Experiment gives CuNd3GeS7 (hexagonal) a unit cell of c = 5.77 Å.

Experiments find that Al68.9Pd17.1Fe13.9 (Im-3, 1/0 cubic approximant) has a unit cell of a = 15.376 Å.

Experiment gives Nb3Ge (Pm-3n, β-W) a unit cell of a = 5.166 Å.

Experiment gives HfO2 (monoclinic) a unit cell of b = 5.169 Å.